Measured properties

BaTiO3 (ceramic, tetragonal, large-grained, freely twinned, 298 K) by measurement -> static permittivity 1400
SiO2 (P3121, hexagonal) by measurement -> static permittivity 4.6
LiNbO3 (R3c, unclamped (constant stress), along c) by measurement -> static permittivity 30
AgBr (Fm-3m, NaCl structure) by measurement -> static permittivity 10.6
SiC (3C) by measurement -> static permittivity 10
SiO2 (α, along c, 298 K) by measurement -> static permittivity 4.6
KMnF3 by measurement -> static permittivity 9.49
SiO2 (amorphous, fused silica, at 1 MHz, 773 K) by measurement -> static permittivity 3.78
TiO2 (ceramic, rutile, at 1 MHz, fully dense) by measurement -> static permittivity 85
Pb2MnWO6 (ceramic, approximate value, 298 K) by measurement -> static permittivity 150
RbBr (film, evaporated film, at 100 Hz after aging in vacuum) by measurement -> static permittivity 4.65
CaF2 (fluorite, radio frequency) by measurement -> static permittivity 6.79